Experimental results

- GeCo2O4 (Fd-3m, cubic): magnetic order (experimental) antiferromagnetic